Experiments find that NH4H2PO4 (along a) has a static permittivity of 58.